Experimental results

Task: give the experimental result for Al2O3 (ceramic, hot-pressed).
Answer: Young's modulus 380 GPa

Task: give the experimental result for Tb.
Answer: Young's modulus 57 GPa

Task: give the experimental result for BeO (whisker, along its axis, 298 K).
Answer: Young's modulus 357 GPa

Task: give the experimental result for Al (along [110]).
Answer: Young's modulus 72 GPa

Q: What Young's modulus has been measured for C (amorphous, vitreous (glassy) carbon, heat-treated to 3000 C, density 1.42 g/cm3 with closed nanopores, 298 K)?
A: 35 GPa.

Q: What Young's modulus has been measured for Ca?
A: 26 GPa.

Q: What Young's modulus has been measured for Ta (polycrystal, commercially pure, electron-beam melted, 1023 K)?
A: 160 GPa.

Task: give the experimental result for Fe (Im-3m, alpha, bcc, along [110]).
Answer: Young's modulus 230 GPa